| formula | hole mass [m_e], experimental |
|---|---|
| Ge (valence band top at k=0, light holes) | 0.043 |
| GaAs (optical effective mass, p-type, constant up to about 7e19 cm-3, 298 K) | 0.2 |
| Bi0.92Sb0.08 (p-type, L-point holes, along ellipsoid axis 1) | 0.0022 |
| PtSb2 (Pa-3, pyrite, density-of-states, single ellipsoid, 4 K) | 0.22 |
| MnTe (6e+18 carriers per cm³, hexagonal, p-type, from thermopower and resistivity, 100 K) | 0.3 |
| InSb (band curvature, heavy holes, 298 K) | 0.4 |
| GaSb (F-43m, zincblende, along [100], light holes) | 0.04 |
| AlSb (lightly doped, 300 K) | 0.4 |
| SiC (P63mc, 6H, transverse) | 0.66 |
| Si (averaged curvature mass, heavy holes, 300 K) | 0.5 |
| GaAs (F-43m, zinc-blende, heavy holes) | 0.475 |
| GaAs (F-43m, zinc blende, split-off) | 0.154 |
| InP (300 K) | 0.6 |
| GaN (P63mc, wurtzite, B valence band, along c) | 0.419 |
| ZnSe (zincblende and wurtzite not distinguished, 300 K) | 0.6 |
| GaN (heavy holes) | 0.75 |
| AlSb (F-43m, zincblende, light holes) | 0.13 |
| AlSb (zincblende, light holes) | 0.12 |
| GaAs (density-of-states) | 0.43 |
| CdSb (lightly doped, 300 K) | 0.1 |
| InSb (along [100], 20 K) | 0.32 |
| InSb (F-43m, zincblende, heavy holes) | 0.43 |
| GaSe (density-of-states, approximate value, p-type) | 0.5 |
| GaAs (averaged mass, 300 K) | 0.5 |